Experimental results

As measured, Li3TiS3 is found to have a monoclinic angle β of 98 °.
LiTm2Cl5 was studied experimentally, and its monoclinic angle β equals 95.5 °.